Values from experiment

According to lab measurements, C (diamond, typical average value, 298 K) has a Young's modulus of 1035 GPa.